Values from experiment

InSb (zinc blende, 298 K) by measurement -> band gap 0.18 eV
CdTe (F-43m, zincblende, direct, approximate) by measurement -> band gap 1.5 eV
ZnSe (F-43m, zincblende, 298 K) by measurement -> band gap 2.72 eV
GaSb (direct, 0 K) by measurement -> band gap 0.86 eV
In0.72Ga0.28As0.61P0.39 (on InP substrate) by measurement -> band gap 0.95 eV
LaCoO3 by measurement -> band gap 0.3 eV
Kr (solid, ionization to conduction band bottom) by measurement -> band gap 11.6 eV
HgEuSnS4 (orthorhombic) by measurement -> band gap 2.14 eV
CuInSe2 (I-42d, film, chalcopyrite, direct, 300 K) by measurement -> band gap 1.02 eV
V2O5 by measurement -> band gap 2.2 eV
PbWO4 (I41/a, scheelite) by measurement -> band gap 3.9 eV
BiOI (P4/nmm, matlockite, indirect, approximate value) by measurement -> band gap 1.7 eV
ZnTe (direct, 0 K) by measurement -> band gap 2.39 eV
SnSe by measurement -> band gap 0.95 eV
Si (low-temperature limit, 0 K) by measurement -> band gap 1.16 eV
Cs3Bi by measurement -> band gap 0.6 eV